When PbCuSO4(OH)2 (P21/m, at 589 nm, linarite, middle principal value) is measured, the refractive index is 1.838. Researchers measured Au (at 633 nm) and found that its refractive index is 0.1828. Researchers measured LiH2PO3 (at 1064 nm, least principal value) and found that its refractive index is 1.526. When SiO2 (at 589 nm, quartz (amethyst), greatest principal value) is measured, the refractive index is 1.553. When Sb2O3 (at 589 nm, valentinite, greatest principal value) is measured, the refractive index is 2.358. When K5Pr(SO4)4 (at 591 nm, greatest principal value) is measured, the refractive index is 1.586. Researchers measured CuBr (at 5300 nm, cubic) and found that its refractive index is 1.972. Researchers measured NiO (Fm-3m, at 589 nm, bunsenite) and found that its refractive index is 2.23. When Mg3Si4O10(OH)2 (at 589 nm, talc, middle principal value) is measured, the refractive index is 1.59. When WSe2 (monolayer, at 633 nm) is measured, the refractive index is 4.5501. Researchers measured Ca(UO2)2(AsO4)2(H2O)8 (at 589 nm, uranospinite, natural, biaxial 2V 62 deg, water content variable, middle principal value) and found that its refractive index is 1.567. When K2Mg(SO4)2(H2O)4 (C2/m, at 589 nm, leonite, middle principal value) is measured, the refractive index is 1.482. When NaBePO4 (at 589 nm, beryllonite, greatest principal value) is measured, the refractive index is 1.565. Researchers measured GaP (at 619.9 nm) and found that its refractive index is 3.33. When KTa0.65Nb0.35O3 is measured, the refractive index is 2.29. When NiSO3(H2O)6 (at 589 nm, along c) is measured, the refractive index is 1.509. When ZnS (at 589 nm, uniaxial polymorph, in the basal plane) is measured, the refractive index is 2.356. Researchers measured GeO2 (amorphous, at 589 nm, 293 K) and found that its refractive index is 1.608. Researchers measured Cu(NO3)2 (at 589 nm, greatest principal value) and found that its refractive index is 1.734. When Ba(UO2)2(PO4)2(H2O)6 (P4/nmm, at 589 nm, meta-uranocircite II, tetragonal, along c) is measured, the refractive index is 1.611. Researchers measured BaCa2Si3O9 (at 589 nm, walstromite, greatest principal value) and found that its refractive index is 1.685. Researchers measured LiNbO3 (at 1600 nm, grown from stoichiometric melt, Li/Nb about 1.0, in the basal plane, 293 K) and found that its refractive index is 2.2113. Researchers measured ZnMn2O4 (at 589 nm, middle principal value) and found that its refractive index is 2.35. When Na12Ca3Fe2(Si6O18)2 (Pnnm, at 589 nm, imandrite, middle principal value) is measured, the refractive index is 1.608. Researchers measured Ca3V8O22(H2O)15 (I41/amd, at 589 nm, sherwoodite, along c) and found that its refractive index is 1.735. Researchers measured Co(NO3)2(H2O)6 (at 589 nm, middle principal value) and found that its refractive index is 1.52. When SrF2 (at 589 nm, 9-coordinated Sr, mean over crystal directions if anisotropic) is measured, the refractive index is 1.482. When Si (at 1550 nm, wavelength implied by context) is measured, the refractive index is 3.48. Researchers measured Ba2NaNb5O15 (Cmm2, at 1064.2 nm, orthorhombic tungsten bronze, greatest principal value, 303 K) and found that its refractive index is 2.258. Researchers measured SiO2 (at 589 nm, quartz, synthetic, along c) and found that its refractive index is 1.553. When TiO2 (film) is measured, the refractive index is 2.407. When SiO2 (amorphous, film, at 546.1 nm, thermal oxide grown at high temperature) is measured, the refractive index is 1.462.